Experimental results

Experiments find that Au (polarised along [001], along [110]) has a transverse speed of sound of 1482 m/s. Experiments find that Cu0.7Zn0.3 (polycrystal, yellow brass) has a transverse speed of sound of 2110 m/s. Experiments find that Mg (P63/mmc, polycrystal, hcp) has a transverse speed of sound of 3153 m/s. Experiments find that Cu (polycrystal, fcc) has a transverse speed of sound of 2310 m/s. Experiments find that KBr (polarised along [001], along [110]) has a transverse speed of sound of 1360 m/s. Experiments find that MgAl2O4 (spinel, along [100]) has a transverse speed of sound of 6500 m/s. Experiments find that Ag (293 K) has a transverse speed of sound of 1698 m/s. Experiment gives KBr (any transverse polarisation, along [001]) a transverse speed of sound of 1360 m/s. Experiment gives In a transverse speed of sound of 710 m/s. Experiments find that Nb2AlC (211 MAX phase) has a transverse speed of sound of 4306 m/s. Experiments find that PbSe (Fm-3m, rock salt, along [100], 300 K) has a transverse speed of sound of 1415 m/s. Experiments find that ZnO (in the basal plane) has a transverse speed of sound of 2945 m/s. Experiment gives Cu0.7Zn0.3 (yellow brass, nominal 70 Cu 30 Zn) a transverse speed of sound of 2110 m/s. Experiments find that Al has a transverse speed of sound of 3166 m/s. Experiments find that Zn4Si2O7(OH)2(H2O) (hemimorphite, single observed shear mode, near a-c plane; along = direction cosines, along [0.159,-0.016,-0.987], 298 K) has a transverse speed of sound of 3362 m/s. Experiment gives LaB6 (polarised along [1-10], along [110], 300 K) a transverse speed of sound of 6830 m/s. Experiments find that TiSe2 (P-3m1, trigonal, T2 branch, hexagonal reciprocal-space direction, along [100]) has a transverse speed of sound of 2740 m/s. Experiments find that Cu (approximate typical value, 298 K) has a transverse speed of sound of 2300 m/s. Experiments find that H2O (P63/mmc, ice Ih, 257 K) has a transverse speed of sound of 1957 m/s. Experiment gives SiO2 (amorphous, fused silica) a transverse speed of sound of 3814 m/s. Experiments find that K0.8Na0.2NbO3 (orthorhombic, poled along [001]C, multidomain, gives c44E, along [001], 298 K) has a transverse speed of sound of 4210 m/s. Experiment gives Fe (Im-3m, bcc) a transverse speed of sound of 3000 m/s. Experiments find that NaCN (Fm-3m, cubic, NaCl type (NaCN I), along [100], 473 K) has a transverse speed of sound of 1073 m/s. Experiment gives Bi2Sr2CaCu2O8 (ceramic, Bi2212, highly textured, along 45 deg to ab-plane, 290 K) a transverse speed of sound of 2150 m/s.